| Crystal | $E_g$ (eV) |
|---|---|
| Ce5Si3 | 0 |
| CeRu4P12 | 0.08 |